Reported measurements

composition, source, heat capacity [J/(mol K)]
AlN (300 K), measured, 29
PbWO4 (298 K), measured, 120